compound & method & core-level binding energy [eV] \\
\hline
WS2 (film, 4f5/2, after 120 s Ar etch, for W) & experiment & 33.8 \\
Ca (2p3/2 (L3), for Ca) & experiment & 346 \\
W (3p1/2, for W) & experiment & 2575 \\
LaTi0.4Cu0.6O3 (perovskite, Ti 2p3/2, spent catalyst after H2 reduction and CO hydrogenation, for Ti) & experiment & 457.3 \\
KNCO (1s, for N) & experiment & 398.3 \\
BaTiO3 (film, hexagonal, 1s, nanocrystals in amorphous film, for O) & experiment & 529.02 \\
ZrO2 (film, 3d5/2, native surface oxide on Zr, for Zr, 298 K) & experiment & 183.5 \\
Cu0.1Pd0.9 (3s1/2, for Cu) & experiment & 121.8 \\
NaCl (3s, for Cl) & experiment & 17.3 \\
Tb (3p3/2, for Tb) & experiment & 1612 \\
TiO2 (I41/amd, powder, anatase, 2p3/2, co-doped with 1.66 at% Mo and 2.56 at% C, for Ti) & experiment & 458.6 \\
Au (4p1/2, for Au) & experiment & 643 \\
NiWO4 (3d5/2, for W) & experiment & 1811.2 \\
KI (3p, for K) & experiment & 19.3 \\
Al2O3 (1s, approximate, C 1s = 284.6 eV reference, for O) & experiment & 531.5 \\
LiOH (Li 1s, for Li) & experiment & 55.3 \\
MnN (2p3/2, for Mn) & experiment & 641.5 \\
Au (film, 4f5/2, for Au) & experiment & 87.95 \\
Ta2O5 (4f7/2, for Ta) & experiment & 26.5 \\
MoS2 (powder, 3d3/2, for Mo) & experiment & 232.09 \\
Cu2O (2p3/2, C 1s at 284.8 eV, deconvoluted peak on dealloyed brass surface, for Cu) & experiment & 932.2 \\
Cd(OH)2 (film, Cd 3d5/2, sputter-cleaned, partially transformed into CdO, for Cd) & experiment & 405 \\
KCl (2p3/2, for Cl) & experiment & 198.4 \\
Rb (L2, for Rb) & experiment & 1865 \\
CuO (Cu 2p3/2, lattice Cu-O component, for Cu) & experiment & 933.6 \\
BaCO3 (C 1s, carbonate secondary phase on (Ba,Sr)TiO3 powder, Au-calibrated, for C) & experiment & 288.45 \\
Zn(OH)2 (Zn 2p3/2, for Zn) & experiment & 1022.7 \\
K3Mn(NO)(CN)5 (1s, nitrosyl nitrogen, for N) & experiment & 399.7 \\
Tl (5s, for Tl) & experiment & 136 \\
Co (2p1/2, for Co) & experiment & 793.3 \\
PbF2 (4f7/2, for Pb) & experiment & 138.5 \\
CdO (3p1/2, for Cd) & experiment & 652 \\